{"formula": "Si (vacancy diffusion, for Al)", "source": "experimental", "activation energy of diffusion [eV]": 3.47}
{"formula": "Si (neutral-vacancy component only, for Ga)", "source": "experimental", "activation energy of diffusion [eV]": 3.39}
{"formula": "Co (for Cu)", "source": "experimental", "activation energy of diffusion [eV]": 2.85}
{"formula": "Ge (intrinsic diffusion, for P)", "source": "experimental", "activation energy of diffusion [eV]": 2.85}